Laboratory data

According to lab measurements, ErRh4B4 (upper critical temperature, zero field; reentrant, normal again below 0.9 K) has a superconducting temperature of 8.7 K.
In the laboratory, (Ni0.33Zr0.67)0.95Cu0.05 (amorphous) shows a superconducting temperature of 2.43 K.
In the laboratory, Sc5Co4Si10 (P4/mbm, Sc5Co4Si10 type) shows a superconducting temperature of 5 K.
According to lab measurements, Cu25Sn75 (amorphous, metallic glass) has a superconducting temperature of 6 K.
In the laboratory, Pd1.1Te (P63/mmc, B8_1) shows a superconducting temperature of 4.07 K.
According to lab measurements, Zr0.96V0.04B2 (P6/mmm, polycrystal, AlB2 type) has a superconducting temperature of 8.52 K.
In the laboratory, YBa2Cu3O7 (film, 150 nm film, slightly oxygen deficient) shows a superconducting temperature of 90.5 K.
In the laboratory, Tl2Ba2Ca2Cu3O10 (film, zero resistance, c-axis oriented polycrystalline film) shows a superconducting temperature of 110 K.
According to lab measurements, LuOs2 (P63/mmc, C14) has a superconducting temperature of 3.49 K.
In the laboratory, Nb0.15Mo0.325Ru0.325Rh0.1Pd0.1 (P63/mmc, hcp, nominal composition, trace secondary phase) shows a superconducting temperature of 6.19 K.
According to lab measurements, ErBa2Cu3O7 (nominal O7) has a superconducting temperature of 91.5 K.
In the laboratory, Ti0.99Fe0.01 (α^m (martensitic, hexagonal), transition midpoint) shows a superconducting temperature of 2.3 K.
In the laboratory, V (Im-3m, A2) shows a superconducting temperature of 5.3 K.
In the laboratory, VN shows a superconducting temperature of 8.2 K.
According to lab measurements, Tl2Ca2Ba2Cu3O10 (approximate value) has a superconducting temperature of 125 K.
According to lab measurements, PRuTi (Fe2P type) has a superconducting temperature of 1.3 K.
According to lab measurements, Tl0.5Pb0.5Sr2CaCu2O7 (P4/mmm, tetragonal) has a superconducting temperature of 80 K.
According to lab measurements, Nb2.93Ge (Pm-3n, film, A15, transition midpoint, sputtered film) has a superconducting temperature of 21.84 K.
In the laboratory, Al (film) shows a superconducting temperature of 2.31 K.
In the laboratory, PdSbSe (pyrite type) shows a superconducting temperature of 1 K.
In the laboratory, YB6 (approximate value) shows a superconducting temperature of 7 K.
According to lab measurements, Na2CsC60 (sc) has a superconducting temperature of 12 K.
In the laboratory, Nb2SnTa (Pm-3n, A15) shows a superconducting temperature of 16.4 K.
In the laboratory, PrTi2Al20 (ambient pressure) shows a superconducting temperature of 0.2 K.
In the laboratory, NbN shows a superconducting temperature of 14 K.
According to lab measurements, U2PtC2 has a superconducting temperature of 1.4 K.
In the laboratory, TlBa2CaCu2O7 (film, approximate, ex situ annealed film) shows a superconducting temperature of 90 K.
In the laboratory, RhBi (P63/mmc, NiAs type) shows a superconducting temperature of 2 K.
According to lab measurements, Hg2Na (hexagonal) has a superconducting temperature of 1.62 K.
According to lab measurements, Ca2InN has a superconducting temperature of 0.6 K.
In the laboratory, Mo0.220Re0.177Ru0.200Ir0.191Pt0.212 (P63/mmc, hcp) shows a superconducting temperature of 1.06 K.
In the laboratory, La (Fm-3m, fcc) shows a superconducting temperature of 5.9 K.